Reported measurements

- Ca (for Fe): activation energy of diffusion (experimental) 1.29 eV
- Nb (dilute limit, below 250 K, for H): activation energy of diffusion (experimental) 0.068 eV
- Si (for P): activation energy of diffusion (experimental) 3.68 eV
- SiO2 (amorphous, film, for K): activation energy of diffusion (experimental) 1.09 eV
- GaSb (for Ga): activation energy of diffusion (experimental) 3.15 eV
- Si (undoped, vacancy contribution to self-diffusion, for Si): activation energy of diffusion (experimental) 4.65 eV
- Pt (for Fe, 1273 to 1673 K): activation energy of diffusion (experimental) 2.52 eV
- NaCl (concentration-dependent diffusion, colloid formation, for Cd, 623 to 803 K): activation energy of diffusion (experimental) 0.64 eV
- Si (interstitial solute, for K): activation energy of diffusion (experimental) 0.76 eV
- CdTe (for Au, 873 to 1273 K): activation energy of diffusion (experimental) 2 eV
- Ge (low dopant concentration, for Ga): activation energy of diffusion (experimental) 3.15 eV
- ZrSiO4 (I41/amd, zircon, for He): activation energy of diffusion (experimental) 1.7519 eV
- Ge (for B, 1073 to 1173 K): activation energy of diffusion (experimental) 4.6 eV
- CsCl (for Cs, 553 to 733 K): activation energy of diffusion (experimental) 1.53 eV
- Si (for Ga): activation energy of diffusion (experimental) 3.5 eV
- Ti (Im-3m, β, below about 1200 C, for W): activation energy of diffusion (experimental) 1.9037 eV